Measured properties

By experiment, one obtains for Pt ((111) face, low coverage, per adsorbed atom, for O) a heat of adsorption of 85 kcal/mol. By experiment, one obtains for Al2O3 ((1-102) face, sapphire (α), desorption energy, submonolayer coverage, C60 tends to form islands, for C60) a heat of adsorption of 25 kcal/mol. By experiment, one obtains for Pd (zero-coverage limit, film or filament, for CO, 298 K) a heat of adsorption of 40 kcal/mol. By experiment, one obtains for Ni (film, for N2, 77 K) a heat of adsorption of 10 kcal/mol. Measurements on Pt ((111) face, per O atom, for O) yield a heat of adsorption of 85 kcal/mol. By experiment, one obtains for Pd (chemisorption, for H2) a heat of adsorption of 27 kcal/mol. Measurements on BN (powder, hexagonal, converted to 0 K, heterogeneous surface, for C7H16) yield a heat of adsorption of 13.7 kcal/mol. Measurements on Pd ((111) face, initial, zero coverage, for CO) yield a heat of adsorption of 34 kcal/mol. By experiment, one obtains for Co (film, initial heat, for CO2, 298 K) a heat of adsorption of 37 kcal/mol. By experiment, one obtains for Cr (film, initial heat at zero coverage, evaporated film, for H2) a heat of adsorption of 45 kcal/mol. Measurements on W (for CO) yield a heat of adsorption of 82 kcal/mol. Measurements on Ta (film, initial heat, low coverage, evaporated film, for CO2) yield a heat of adsorption of 182 kcal/mol.